Values from experiment

Researchers measured Ir (294 K) and found that its elastic constant C44 is 270 GPa.